Values from experiment

compound	unit cell (lab-measured)
NiTa3S6 (P6322, powder, ordered 2s-NbS2 superstructure)	a = 5.74 Å, c = 11.94 Å
LiLa9(SiO4)6O2 (P63/m, powder, apatite)	a = 9.68 Å, c = 7.16 Å
ZrMn2 (P63/mmc, C14)	a = 5.04 Å, c = 8.24 Å
BaTiO3 (film, 300 nm sputtered film on LaNiO3-buffered Si, in-plane compressive strain)	a = 3.98 Å, c = 4.05 Å
ZrO2 (Fm-3m, cubic fluorite, 2673 K)	a = 5.27 Å
Ba2SnS5 (orthorhombic)	a = 16.55 Å, b = 11.9 Å, c = 4.38 Å
Pt2Sn3 (P63/mmc, D5_b (Pt2Sn3 type))	a = 4.34 Å, c = 12.96 Å
K2SrCo(NO2)6	a = 10.23 Å
Sr(Ni0.5Re0.5)O3 (tetragonal)	a = 7.85 Å, c = 7.92 Å
TlLa5S8 (I-43d, Th3P4 type)	a = 8.8 Å
CsXe3O3F13 (Pa-3)	a = 13.93 Å
ZnSb2O6 (trirutile)	a = 4.66 Å, c = 9.24 Å